{"formula": "NH4Al(SO4)2 (298 K)", "source": "measured", "heat capacity [J/(mol K)]": 226.4}
{"formula": "Ag6.5Sb6.5Ge37Te50 (R3m, rhombohedral, 300 K)", "source": "measured", "heat capacity [J/(mol K)]": 2750}
{"formula": "Cu", "source": "measured", "heat capacity [J/(mol K)]": 24.53}
{"formula": "KMnO4 (287 to 318 K)", "source": "measured", "heat capacity [J/(mol K)]": 118.43}
{"formula": "Cu (mean over 0-100 C, 273 to 373 K)", "source": "measured", "heat capacity [J/(mol K)]": 24.53}
{"formula": "BeO (P63mc, bromellite, 300 K)", "source": "measured", "heat capacity [J/(mol K)]": 25.72}
{"formula": "CoSb (290 to 373 K)", "source": "measured", "heat capacity [J/(mol K)]": 51.2}
{"formula": "Cr (293 K)", "source": "measured", "heat capacity [J/(mol K)]": 23.3}